When Be (combined ion backscattering and 64Cu tracer data, for Cu, along c, 693 to 1273 K) is measured, the diffusion prefactor D0 is 0.381 cm²/s.
Researchers measured Pt (chemical diffusion, 0-14.9 at% Ni, for Ni, 1316 to 1674 K) and found that its diffusion prefactor D0 is 0.00079 cm²/s.
Researchers measured Zr (dilute, for U, 1188 to 1473 K) and found that its diffusion prefactor D0 is 7.8e-05 cm²/s.
When Sn (for Hg, in the basal plane) is measured, the diffusion prefactor D0 is 30 cm²/s.
When Ti (Im-3m, β, for Mn, 1173 to 1523 K) is measured, the diffusion prefactor D0 is 0.0061 cm²/s.
When Ni (polycrystal, for C, 873 to 1173 K) is measured, the diffusion prefactor D0 is 0.1 cm²/s.
When Tl (alpha, for Ag, in the basal plane, 350 to 480 K) is measured, the diffusion prefactor D0 is 0.038 cm²/s.
When Mo0.18Ni0.82 (polycrystal, for Ni, 1223 to 1623 K) is measured, the diffusion prefactor D0 is 0.34 cm²/s.
When InSb (for Zn) is measured, the diffusion prefactor D0 is 0.5 cm²/s.
When Co0.25Ni0.75 (intrinsic diffusion in concentration gradient, for Co, 1263 to 1423 K) is measured, the diffusion prefactor D0 is 0.433 cm²/s.
Researchers measured Al0.507Co0.493 (polycrystal, for Co, 1273 to 1473 K) and found that its diffusion prefactor D0 is 1.3 cm²/s.
Researchers measured Fe (for Co, 1073 to 1178 K) and found that its diffusion prefactor D0 is 64.4 cm²/s.
Researchers measured Fe (α, 0.7-3.0 at% Ti, for Ti, 1348 to 1498 K) and found that its diffusion prefactor D0 is 3.15 cm²/s.
When Al0.915Ag0.085 (chemical interdiffusion coefficient, for Ag, 773 to 868 K) is measured, the diffusion prefactor D0 is 16 cm²/s.
When Fe0.84Ni0.16 (for Fe, 1223 to 1473 K) is measured, the diffusion prefactor D0 is 0.2 cm²/s.
Researchers measured Fe0.71Ni0.29 (for Ni, 1173 to 1473 K) and found that its diffusion prefactor D0 is 1.4 cm²/s.
When Ta (low hydrogen concentration, for D) is measured, the diffusion prefactor D0 is 0.00046 cm²/s.
When Li (polycrystal, for Ga, 331 to 446 K) is measured, the diffusion prefactor D0 is 0.21 cm²/s.
When Al0.9567Zn0.0433 (for Zn, 633 to 883 K) is measured, the diffusion prefactor D0 is 0.35 cm²/s.
Researchers measured Fe (α and δ, single fit to α and δ regions, for Fe) and found that its diffusion prefactor D0 is 1.2 cm²/s.
When P (α-white, for P) is measured, the diffusion prefactor D0 is 0.077 cm²/s.
When Cu (polycrystal, for As, 1086 to 1348 K) is measured, the diffusion prefactor D0 is 0.202 cm²/s.
Researchers measured Ge (for As, 773 to 973 K) and found that its diffusion prefactor D0 is 6.3 cm²/s.
Researchers measured ZnSe (for Al, 1073 to 1373 K) and found that its diffusion prefactor D0 is 0.023 cm²/s.
Researchers measured SiO2 (amorphous, fused silica, 18O tracer, enriched SiO2 glass couple, for O, 1473 to 1673 K) and found that its diffusion prefactor D0 is 2.6 cm²/s.
When GaAs (arsenic pressure 8e-3 atm, for Mn, 1123 to 1373 K) is measured, the diffusion prefactor D0 is 0.65 cm²/s.
Researchers measured ZnS (for Mn, 773 to 1073 K) and found that its diffusion prefactor D0 is 2300 cm²/s.
When Be (chemical diffusion, dilute solute, for H, 473 to 1273 K) is measured, the diffusion prefactor D0 is 2.3e-07 cm²/s.
Researchers measured Ge (chemical diffusion, for He, 1068 to 1145 K) and found that its diffusion prefactor D0 is 0.0061 cm²/s.
Researchers measured AgCl (for I) and found that its diffusion prefactor D0 is 167 cm²/s.
When Al0.8Zn0.2 (polycrystal, for Zn, 621 to 783 K) is measured, the diffusion prefactor D0 is 0.25 cm²/s.
When W (for S, 2153 to 2453 K) is measured, the diffusion prefactor D0 is 2.17e-05 cm²/s.